Laboratory data

## TeCl4 (298 K)
Experimental results
formation enthalpy: -323 kJ/mol

## CdSb (298 K)
Experimental results
formation enthalpy: -14 kJ/mol

## CsBr (298 K)
Experimental results
formation enthalpy: -395 kJ/mol

## NaBr(H2O)2 (monoclinic, 298 K)
Experimental results
formation enthalpy: -953 kJ/mol

## Bi2O3 (bismite, 298 K)
Experimental results
formation enthalpy: -574 kJ/mol

## K3VF6 (298 K)
Experimental results
formation enthalpy: -3030 kJ/mol

## MnSO4(H2O)5 (triclinic, 298 K)
Experimental results
formation enthalpy: -2550 kJ/mol

## (NH4)3ZrF7 (cubic)
Experimental results
formation enthalpy: -3360 kJ/mol